Another example is La2Se3, with a forbidden gap of 2.3 eV.

What is the forbidden gap of LaNi5? It has none, as it is a metal.